Measured properties

Q: What linear thermal expansion coefficient has been measured for Ba (500 K)?
A: 24 10⁻⁶/K.

Q: What linear thermal expansion coefficient has been measured for SiO2 (amorphous, 150 K)?
A: -0.17 10⁻⁶/K.

Q: What linear thermal expansion coefficient has been measured for MgO (periclase, 75 K)?
A: 1 10⁻⁶/K.

Q: What linear thermal expansion coefficient has been measured for Ba5Zr16P22Si2O96 (NZP type, along a, 298 to 1173 K)?
A: 1.42 10⁻⁶/K.